By experiment, one obtains for FeTiO3 (ilmenite) a melting point of 1367 °C.
Measurements on NaCeF4 (incongruent) yield a melting point of 810 °C.
Measurements on CsV(SO4)2(H2O)12 yield a melting point of 82 °C.
By experiment, one obtains for Li2CdGeSe4 (orthorhombic, incongruent) a melting point of 686 °C.
By experiment, one obtains for B2O3 (B2O3-I (hexagonal)) a melting point of 475 °C.
By experiment, one obtains for Pt0.947W0.053 (liquidus, 5 wt% W) a melting point of 1845 °C.
Measurements on K3CrCl6 yield a melting point of 820 °C.
By experiment, one obtains for LiNb3O8 (monoclinic) a melting point of 1230 °C.
By experiment, one obtains for SbF3 (Ama2) a melting point of 290 °C.
By experiment, one obtains for NbC a melting point of 3480 °C.
Measurements on Cr3Si yield a melting point of 1730 °C.
Measurements on Mg yield a melting point of 649.5 °C.